Laboratory data

NaCl (cation-anion spacing, half the cubic cell edge, for Na-Cl) was studied experimentally, and its bond length equals 2.81 Å.

NH4Br (CsCl type, ammonium to halide ion distance, for N-Br) was studied experimentally, and its bond length equals 3.503 Å.

KGa2Cl7 (mean terminal bond in M2X7 anion, for Ga-Cl) was studied experimentally, and its bond length equals 2.14 Å.

As measured, Li8Zn2Ge3 (trigonal R3c, longer of two non-equivalent bonds, for Zn-Ge) is found to have a bond length of 2.547 Å.

SeF3NbF6 (R3, shortest of several, Se(1)-F(12), for Se-F) was studied experimentally, and its bond length equals 1.69 Å.

As measured, NaNO2 (Immm, I, for Na-O, 458 K) is found to have a bond length of 2.509 Å.

As measured, NdCoO3 (Pm-3m, perovskite, for Co-O) is found to have a bond length of 1.89 Å.

Ge2Sb2Te5 (metastable cubic, for Sb-Te) was studied experimentally, and its bond length equals 2.94 Å.

As measured, CuNdO2 (R-3m, delafossite, for Cu-O) is found to have a bond length of 1.836 Å.

As measured, Ag2S (acanthite, quasi-linear Ag site, shortest, for Ag-S) is found to have a bond length of 2.42 Å.

KCl (Fm-3m, rock salt, for K-Cl) was studied experimentally, and its bond length equals 3.15 Å.

As measured, LiAlSiO4 (β-eucryptite, average apparent distance, for Li-O, 298 K) is found to have a bond length of 2.019 Å.

As measured, CuS (P63/mmc, covellite, Cu(1)-S(1), in CuS3 triangles, for Cu-S) is found to have a bond length of 2.19 Å.

As2O3 (amorphous, for As-O) was studied experimentally, and its bond length equals 1.775 Å.

As measured, PrCoO3 (perovskite, for Pr-O) is found to have a bond length of 2.66 Å.

PbMnO2(OH) (quenselite, shortest of several Mn-O distances, for Mn-O) was studied experimentally, and its bond length equals 1.9 Å.